| compound | refractive index, experimental |
|---|---|
| CaMgSi2O6 (C2/c, at 589 nm, diopside, natural, near-pure, 0.12% Al2O3, 0.24% Fe2O3, least principal value) | 1.663 |
| Ca4Al2O7(SO3)(H2O)12 (at 589 nm, hexagonal, in the basal plane) | 1.504 |
| K2ZrSi3O9(H2O) (P21/c, at 589 nm, kostylevite, greatest principal value) | 1.61 |
| PbNb4O11 (at 532.1 nm, along b, 298 K) | 2.4137 |
| MnCO3 (R-3c, at 589 nm, rhodochrosite, in the basal plane) | 1.814 |
| LiClO4(H2O)3 (at 589 nm, hexagonal, in the basal plane, 298 K) | 1.4832 |
| Fe2(SO4)3(H2O)6 (at 589 nm, greatest principal value) | 1.657 |
| ZrO2 (film, average over 0.3-7 um) | 2.1 |
| As2Se3 (amorphous, at 1550 nm, approximate value) | 2.8 |
| Ca2Fe5Si8O22(OH)2 (C2/m, at 589 nm, ferrotremolite, greatest principal value) | 1.693 |
| KH2PO4 (at 656 nm, along c) | 1.4664 |
| ThO2 (film, at 633 nm, 71.3 nm film, graded-index model with dispersion formula) | 1.784 |
| ZnSe (at 1550 nm) | 2.46 |
| TiO2 (P42/mnm, at 589 nm, rutile, along c) | 2.91 |
| InAs (at 620 nm, 298 K) | 4.101 |
| MgAlBO4 (at 589 nm, sinhalite, natural, Sri Lanka, least principal value) | 1.669 |
| Nb2O5 (film, at 860 nm) | 2.25 |
| ZnSe (at 5000 nm, Irtran 4 material) | 2.43 |
| Ca0.75Fe1.35Mg0.78Mn0.12Al2Si3O12 (Ia-3d, at 589 nm, garnet, natural garnet, composition from end-member percentages) | 1.782 |
| Li2SO4 (single value listed) | 1.465 |
| LiF (at 1350 nm) | 1.3844 |
| ZnS (film, infrared region) | 2.2 |
| Si (at 308 nm, 300 K) | 4.945 |
| CoDyF5 (at 589 nm, middle principal value) | 1.562 |
| KH2AsO4 (ordinary index, in the basal plane) | 1.57 |
| SbI3 (at 589 nm, in the basal plane) | 2.78 |
| Si (at 1357 nm) | 3.4975 |
| Ca2MgSi2O7 (at 589 nm, akermanite, in the basal plane) | 1.631 |
| AlAsO4(H2O)2 (at 589 nm, mansfieldite, greatest principal value) | 1.642 |
| SiO2 (C2/c, at 589 nm, coesite, greatest principal value) | 1.604 |
| HfO2 (film, plasma-grown film of density 7.85 g/cm3) | 2 |
| MoTe2 (P63/mmc, 2H, long-wavelength limit, n-type, in the basal plane, 77 K) | 4.9 |